Laboratory data

compound, source, Vickers hardness [GPa]
"BN (F-43m, zinc blende (c-BN), 1273 K)", experimental, 20
SiC, experimental, 30
"Ni3Al (polycrystal, hot-pressed layer in multilayer coating)", experimental, 3.8
"LaB6 ((001) face, approximate, load 5 N, melt-grown, 298 K)", experimental, 21
"MgO (500 gm load, approximate average over grain sizes, 298 K)", experimental, 7
"B4C (ceramic, hot-pressed, 1.0% porosity)", experimental, 36.1
"Al2O3 (ceramic, 99.5% pure, >99% dense, 17 um grains)", experimental, 14.2
"Ag (Fm-3m, fcc)", experimental, 0.251
TiN, experimental, 25
SiO2 (amorphous), experimental, 6
AlN (ceramic), experimental, 16
"Al6Si2O13 (ceramic, mullite)", experimental, 11.96
"Co (polycrystal, cast, 99.65% Co)", experimental, 1.26
"Nd0.01Ce0.08Zr0.91O1.995 (ceramic, tetragonal, 94.9% dense, 0.9 um grains)", experimental, 6.5
"GaSb (F-43m, sphalerite)", experimental, 4.2
SiO2 (quartz), experimental, 14.905
"PbS (polycrystal, PECS sintered)", experimental, 0.72
SrF2 (298 K), experimental, 1.4
Tl, experimental, 0.02
"NaCl (approximate, 298 K)", experimental, 0.2
NbC (298 K), experimental, 19.6
"CrB2 (P6/mmm, C32)", experimental, 18
Re, experimental, 2.5
Ta (1473 K), experimental, 0.206
"CaCO3 (R-3c, calcite)", experimental, 1.7
"Si3N4 (ceramic, bearing-grade ceramic, sample B, 196 N load)", experimental, 14.4
"Ga2Te3 (α, 50 g load)", experimental, 2.37
Re, experimental, 2.45
TaC (298 K), experimental, 18
Ti (hcp), experimental, 0.97
"SiC (ceramic, 1.8% porosity)", experimental, 20.8
"TiB2 (ceramic, hot-pressed at 1800 C, 97.8% dense, 298 K)", experimental, 25.3